Reported measurements

H2 (solid, normal hydrogen, solid at melting point, 13.947 K) was studied experimentally, and its thermal conductivity equals 0.9 W/(m K).

BeO (873 K) was studied experimentally, and its thermal conductivity equals 60 W/(m K).

PbTe (Fm-3m, rock-salt, undoped, 298 K) was studied experimentally, and its thermal conductivity equals 1.8 W/(m K).

As measured, Cu0.58Ni0.42 (373 K) is found to have a thermal conductivity of 26.7 W/(m K).

As measured, CeFe4P12 (polycrystal, 1.4e+19 carriers per cm³, filled skutterudite, p-type, hot-pressed, 99% dense, 300 K) is found to have a thermal conductivity of 14 W/(m K).

Pb (400 K) was studied experimentally, and its thermal conductivity equals 33.8 W/(m K).

As measured, V (343 K) is found to have a thermal conductivity of 35.1 W/(m K).

As measured, NaCl (371 K) is found to have a thermal conductivity of 5.02 W/(m K).

SiO2 (amorphous, film, CMOS field oxide film, 300 K) was studied experimentally, and its thermal conductivity equals 1.145 W/(m K).

As measured, Mo (1773 K) is found to have a thermal conductivity of 92 W/(m K).

TiO2 (P42/mnm, rutile, along c, 300 K) was studied experimentally, and its thermal conductivity equals 12.85 W/(m K).

As measured, Ti (α, commercially pure) is found to have a thermal conductivity of 17.3 W/(m K).